Measured properties

Be (approximate value, ordinary temperature, 298 K) was studied experimentally, and its heat capacity equals 3.7 cal/(mol K).
KH2AsO4 (289 to 319 K) was studied experimentally, and its heat capacity equals 31.5 cal/(mol K).
LiI(H2O) (277 to 359 K) was studied experimentally, and its heat capacity equals 23.6 cal/(mol K).
As measured, Ag (previously melted, rapidly cooled, 273 K) is found to have a heat capacity of 6 cal/(mol K).
As measured, Re (298.15 K) is found to have a heat capacity of 6.035 cal/(mol K).
As measured, UO2 (298 K) is found to have a heat capacity of 15.3 cal/(mol K).
As measured, Se (amorphous, vitreous, 298 K) is found to have a heat capacity of 6.125 cal/(mol K).
As measured, CuSO4 is found to have a heat capacity of 26.5 cal/(mol K).
Ti (298 K) was studied experimentally, and its heat capacity equals 6.01 cal/(mol K).
Ba(ClO3)2(H2O)1 (constant value given for the range, 289 to 320 K) was studied experimentally, and its heat capacity equals 51 cal/(mol K).
As measured, TaC (298.15 K) is found to have a heat capacity of 8.76 cal/(mol K).
As measured, Co(NO3)2(H2O)6 (300 K) is found to have a heat capacity of 108 cal/(mol K).
As measured, Na2SO4 (298 K) is found to have a heat capacity of 30.5 cal/(mol K).
As measured, Cs2CO3 (298 K) is found to have a heat capacity of 29.583 cal/(mol K).
HgO (278 to 371 K) was studied experimentally, and its heat capacity equals 11.5 cal/(mol K).
Er2(SO4)3 (300 K) was studied experimentally, and its heat capacity equals 64.8 cal/(mol K).
B (amorphous, 298.16 K) was studied experimentally, and its heat capacity equals 2.86 cal/(mol K).
NiSe1.05 (298 K) was studied experimentally, and its heat capacity equals 12.762 cal/(mol K).
AlBr3 (298 K) was studied experimentally, and its heat capacity equals 24 cal/(mol K).
As measured, MgF2 (extrapolated from 296.5 K, 298.15 K) is found to have a heat capacity of 14.71 cal/(mol K).
MnCl2 (298.15 K) was studied experimentally, and its heat capacity equals 17.43 cal/(mol K).
Ca2V2O7 (298 K) was studied experimentally, and its heat capacity equals 50.08 cal/(mol K).
As measured, Y (SOL-A, 298 K) is found to have a heat capacity of 6.338 cal/(mol K).
Ti2O3 (298 K) was studied experimentally, and its heat capacity equals 23.27 cal/(mol K).
MgB2 (293 K) was studied experimentally, and its heat capacity equals 11.59 cal/(mol K).
Fe2O3 (300 K) was studied experimentally, and its heat capacity equals 24.9 cal/(mol K).
K (276.5 K) was studied experimentally, and its heat capacity equals 6.9 cal/(mol K).
NH4Cl (II, 298 K) was studied experimentally, and its heat capacity equals 20.1 cal/(mol K).
As measured, Au (mean between 0 and 100 C, 273 to 373 K) is found to have a heat capacity of 6.1 cal/(mol K).
As measured, W (body-centered cubic) is found to have a heat capacity of 5.84 cal/(mol K).
As measured, FeSiO3 (298 K) is found to have a heat capacity of 21.65 cal/(mol K).
ThS2 (slightly extrapolated from data at 53-279 K, 298 K) was studied experimentally, and its heat capacity equals 16.8 cal/(mol K).